Laboratory data

## AlLi (polycrystal, β, for Li, 100 to 400 K)
Experimental results
activation energy of diffusion: 10 kJ/mol

## Al (for Sb, 721 to 893 K)
Experimental results
activation energy of diffusion: 122 kJ/mol